Reported measurements

[lab-measured] Fe (polycrystal, α, ferromagnetic, for Sn, 973 to 1033 K): activation energy of diffusion = 56 kcal/mol
[lab-measured] KAl11O17 (β-alumina, M+ self-diffusion, ideal formula, actual has excess M+, for K, in the basal plane, 473 to 673 K): activation energy of diffusion = 5.4 kcal/mol